Values from experiment

According to lab measurements, Zr60Cu40 (amorphous, liquid-quenched metallic glass) has a superconducting temperature of 1.6 K. In the laboratory, Nb0.38Re0.62 (I-43m, A12) shows a superconducting temperature of 2.5 K. According to lab measurements, TaNb2HfZrTi (hot-press sintered) has a superconducting temperature of 7.9 K. In the laboratory, Tl2Ba2CaCu2O8 (Tl-2212, approximate, typical value) shows a superconducting temperature of 105 K. According to lab measurements, Al has a superconducting temperature of 1.2 K. According to lab measurements, MoC (Fm-3m, B1 (NaCl type), about 10% nonmetal vacancies) has a superconducting temperature of 14 K. In the laboratory, Nb2CCl2 (MXene, Cl-terminated MXene) shows a superconducting temperature of 6 K. In the laboratory, Nb0.16Ta0.84 (Im-3m, A2) shows a superconducting temperature of 4.8 K. According to lab measurements, BiNa has a superconducting temperature of 2.2 K. In the laboratory, Nb0.535N0.465 (nitrided wire) shows a superconducting temperature of 15 K. According to lab measurements, Bi2Sr2CaCu2O8 (Bi-2212, tetragonal) has a superconducting temperature of 85 K. According to lab measurements, Zr has a superconducting temperature of 0.61 K. According to lab measurements, In has a superconducting temperature of 3.4 K. According to lab measurements, SrTiO3 (conducting sample) has a superconducting temperature of 0.43 K. According to lab measurements, Ta0.335Y0.111Mo0.224Hf0.11Zr0.11Ti0.11 (Im-3m, bcc) has a superconducting temperature of 3.5 K. According to lab measurements, La1.85Sr0.15CuO4 (composition approximate, optimum doping) has a superconducting temperature of 38 K.